Q: What formation enthalpy has been measured for SiC (β, cubic)?
A: -73.3 kJ/mol.

Q: What formation enthalpy has been measured for Sr2SiO4 (298 K)?
A: -2304.5 kJ/mol.

Task: give the experimental result for CaF2 (fluorspar).
Answer: formation enthalpy -1214 kJ/mol

Q: What formation enthalpy has been measured for TaCl3 (cubic, 298 K)?
A: -552.3 kJ/mol.